Reported measurements

[experimental] Al6Si2O13 (3:2 mullite, 298 K): density = 3.2 g/cm³
[experimental] VO2 (VO2(B)): density = 4 g/cm³
[experimental] Ag2Te (cubic (II), 523 K): density = 8 g/cm³
[experimental] BaSm2S4 (Pnma, CaFe2O4 type): density = 4.9 g/cm³